{"formula": "Mo6NdSe8 (R-3, Mo6PbS8 type)", "source": "experimental", "superconducting temperature [K]": 8.2}
{"formula": "TlSrLaCuO5 (approximate value)", "source": "experimental", "superconducting temperature [K]": 40}
{"formula": "NbC0.98 (Fm-3m, NaCl type)", "source": "experimental", "superconducting temperature [K]": 11}
{"formula": "HgBa2CaCu2O6 (Hg-1212)", "source": "experimental", "superconducting temperature [K]": 125}
{"formula": "Zr3Bi", "source": "experimental", "superconducting temperature [K]": 2.35}
{"formula": "FeSe (approximate value)", "source": "experimental", "superconducting temperature [K]": 9}
{"formula": "La1.94Sr0.06CuO4 (film, epitaxial film on SrTiO3, approximate value)", "source": "experimental", "superconducting temperature [K]": 18}
{"formula": "La3Y (hexagonal)", "source": "experimental", "superconducting temperature [K]": 2.5}
{"formula": "Pd1.05Te2", "source": "experimental", "superconducting temperature [K]": 1.77}
{"formula": "V3Si (Pm-3n, film, A15, heavily damaged by 2 MeV 4He irradiation to saturation)", "source": "experimental", "superconducting temperature [K]": 2.2}
{"formula": "LaO0.5F0.5BiSe2", "source": "experimental", "superconducting temperature [K]": 4}
{"formula": "La2Rh3Si5 (U2Co3Si5 type, oI40)", "source": "experimental", "superconducting temperature [K]": 4.45}